Measured properties

## GaAs (acceptor, 1S ground state, for Mg)
Lab-measured results
defect level above the valence band: 28 meV

## Ge (Cu0 level, for Cu, 20 to 300 K)
Lab-measured results
defect level above the valence band: 43 meV

## GaAs (acceptor, on As site, for C)
Lab-measured results
defect level above the valence band: 27 meV

## GaAs (for Mg)
Lab-measured results
defect level above the valence band: 30 meV